Measured properties

Nd2(SO4)3(H2O)5 (C2/c, monoclinic C2/c, X-ray density) | lab-measured | density 3.31 g/cm³
CdGa2Se4 (I-4) | lab-measured | density 5.326 g/cm³
MoCl3 (C2/m, α) | lab-measured | density 3.74 g/cm³
Al6Si2O13 (3:2 mullite) | lab-measured | density 3.16 g/cm³
CuFe2S3 (Pnma, cubanite, Pcmn, X-ray density) | lab-measured | density 4.024 g/cm³
TlGaS2 (293 K) | lab-measured | density 5.72 g/cm³
LiAlSi4O10 (petalite, natural crystal) | lab-measured | density 2.412 g/cm³
LiNbO3 (stoichiometric composition, 300 K) | lab-measured | density 4.62 g/cm³
Te2(SO4)O3 (Pmn21, calculated from X-ray cell) | lab-measured | density 4.61 g/cm³
Pt0.899Ir0.101 (composition converted from percent taken as weight) | lab-measured | density 21.53 g/cm³
Na2CO3 (C2/m, natrite, calculated from X-ray cell) | lab-measured | density 2.55 g/cm³
La1.862Sr0.138CuO4 (298 K) | lab-measured | density 6.97 g/cm³